Pb3Sb8S15 is a semiconductor with a band gap of 1.6 eV. How wide is the band gap in PbBi2Se4? It's 0.32 eV.